Laboratory data

## Se (along c, 298 K)
Experimental results
thermal conductivity: 0.045 W/(cm K)

## C (diamond, type IIa, maximum near 80 K, 80 K)
Experimental results
thermal conductivity: 150 W/(cm K)

## Mo (purity at least 99.9%, 70 K)
Experimental results
thermal conductivity: 2.3 W/(cm K)

## Sn (500 K)
Experimental results
thermal conductivity: 0.6 W/(cm K)